[experimental] SiO2 (quartz, static, along c): static permittivity = 4.55